Experiments find that Tl (P63/mmc, α-Tl, hcp, 298 K) has a heat capacity of 26.32 J/(mol K). Experiment gives C (diamond, 298 K) a heat capacity of 6.2 J/(mol K). Experiments find that C (Fd-3m, diamond, 298 K) has a heat capacity of 6.11 J/(mol K). Experiments find that MgO (mean over 0 to 100 C, 273 to 373 K) has a heat capacity of 37.4 J/(mol K). Experiment gives Na2B6O10 (298.15 K) a heat capacity of 243.51 J/(mol K). Experiment gives MoB (298.16 K) a heat capacity of 39.42 J/(mol K). Experiment gives CrB (298.16 K) a heat capacity of 35.84 J/(mol K). Experiments find that Os (P63/mmc, hcp) has a heat capacity of 24.56 J/(mol K). Experiments find that SiC (300 K) has a heat capacity of 26.96 J/(mol K). Experiments find that Mg (mean over 0 to 100 C, 273 to 373 K) has a heat capacity of 25.5 J/(mol K). Experiments find that Gd (298.15 K) has a heat capacity of 36.48 J/(mol K). Experiment gives Sn (grey tin, 283 K) a heat capacity of 24.3 J/(mol K). Experiment gives Ta (Im-3m, bcc, 293 K) a heat capacity of 25 J/(mol K). Experiment gives KMg3AlSi3O10(OH)2 (phlogopite (ordered), 298 K) a heat capacity of 354.65 J/(mol K). Experiment gives Al2O3 (R-3c, α, sapphire, 291 K) a heat capacity of 77.5 J/(mol K). Experiments find that K4Fe(CN)6 (323 K) has a heat capacity of 347 J/(mol K). Experiment gives Cu3Sb (mean over 17-100 C, 290 to 373 K) a heat capacity of 100 J/(mol K). Experiment gives VSi2 (298.15 K) a heat capacity of 63.45 J/(mol K). Experiment gives KI (291 K) a heat capacity of 56 J/(mol K). Experiments find that P (white, 298.15 K) has a heat capacity of 23.8 J/(mol K). Experiment gives La (P63/mmc, dhcp, 298 K) a heat capacity of 27.1 J/(mol K). Experiments find that NaO2 (298 K) has a heat capacity of 72.1 J/(mol K). Experiments find that BaZrO3 (300 K) has a heat capacity of 100.7 J/(mol K). Experiments find that Ag3Al (298 K) has a heat capacity of 101 J/(mol K).